Researchers measured LiF (at 1064 nm) and found that its refractive index is 1.39.
When InSb (F-43m, sphalerite) is measured, the refractive index is 4.1.
When LiNO3 (R-3c, at 589 nm, trigonal (G0_1), in the basal plane) is measured, the refractive index is 1.735.
Researchers measured NH4FeF4 (at 589 nm, greatest principal value) and found that its refractive index is 1.516.